composition & method & heat of fusion [kcal/mol] \\
\hline
RbF & experiment & 5.49 \\